Values from experiment

Q: What magnetic order has been measured for FeGe2 (tetragonal)?
A: antiferromagnetic.